## Ga2S3 (β, monoclinic)
Measured results
birefringence: 0.0239

## TiO2 (Pbca, at 589 nm, brookite)
Measured results
birefringence: 0.158

## CsTiOAsO4 (at 1064 nm, nz - nx, 298 K)
Measured results
birefringence: 0.07

## TiO2 (Pbca, at 589 nm, brookite, gamma minus alpha)
Measured results
birefringence: 0.13

## Mg3Si4O10(OH)2 (at 589 nm, talc, monoclinic)
Measured results
birefringence: 0.05

## Mg(OH)2 (at 589 nm, brucite, uniaxial positive)
Measured results
birefringence: 0.02

## LiB3O5 (Pna21, at 1064 nm, n_b - n_a, approximate)
Measured results
birefringence: 0.04

## Mg(OH)2 (brucite, average value for the natural mineral)
Measured results
birefringence: 0.015

## CaB3O4(OH)3(H2O) (at 589 nm, colemanite)
Measured results
birefringence: 0.028

## Cu3(CO3)2(OH)2 (azurite)
Measured results
birefringence: 0.109

## Pb5(VO4)3Cl (at 589 nm, vanadinite)
Measured results
birefringence: 0.066

## Ca5(PO4)3F (at 589 nm, apatite)
Measured results
birefringence: 0.003

## NdFeO3 (at 0-2.0 THz, between a and c axes, negligible temperature dependence)
Measured results
birefringence: 0.08

## PbCrO4 (chrome yellow pigment)
Measured results
birefringence: 0.37

## Na6Ca2Al6Si6O24(CO3)2 (at 589 nm, cancrinite)
Measured results
birefringence: 0.022

## (NH4)2Cd(SO4)2(H2O)6 (at 589 nm, monoclinic Tutton's salt)
Measured results
birefringence: 0.0112

## CaSO4(H2O)2 (at 589 nm, gypsum, natural mineral, gamma minus alpha)
Measured results
birefringence: 0.01

## Al2SiO5 (sillimanite, natural gem)
Measured results
birefringence: 0.019

## Na6Mg(SO4)4 (at 589 nm, vanthoffite)
Measured results
birefringence: 0.004

## Be3Al2Si6O18 (beryl, natural emerald, Cr-bearing, typical value)
Measured results
birefringence: 0.006

## Al2O3 (R-3c, sapphire, visible, approximate)
Measured results
birefringence: 0.008

## CaAl2Si2O8 (at 589 nm, anorthite)
Measured results
birefringence: 0.013

## Al2O3 (R-3c, at 589 nm, ruby, Cr-doped (ruby))
Measured results
birefringence: 0.008

## CaAl2Si4O12(H2O)2 (at 589 nm, wairakite, biaxial, gamma minus alpha)
Measured results
birefringence: 0.004